Reported measurements

formula & method & superconducting temperature [K] \\
\hline
Bi2Sr2Ca2Cu3O10 (oxygen-deficient, O10-y) & experiment & 110 \\